| composition | diffusion prefactor D0 [cm²/s], measured |
|---|---|
| C (for U, in the basal plane, 1673 to 2473 K) | 6760 |
| Ti (α, for Co, along c, 871 to 1135 K) | 0.032 |
| Cu (self-diffusion, for Cu) | 0.2 |
| V0.985Zr0.015 (polycrystal, for V, 1578 to 1888 K) | 68 |
| Nb (for T) | 0.00045 |
| Fe0.259Ni0.741 (for Fe, 1173 to 1473 K) | 400 |
| AgCl (for Ag, 423 to 623 K) | 1.46 |
| Au0.49Zn0.51 (β', for Au, 701 to 923 K) | 0.016 |